Laboratory data

- MnSeO4 (Cmcm, α, NiSO4 type, for Mn, 5 K): ordered moment (measured) 4.76 μB
- Y2Co14B (Co site with 9Co, 2Y, 2B neighbours, for Co): ordered moment (measured) 0.66 μB
- FeCr2Se4 (monoclinic, for Fe): ordered moment (measured) 3.4 μB
- MnO (type-II antiferromagnetic phase, for Mn): ordered moment (measured) 4.58 μB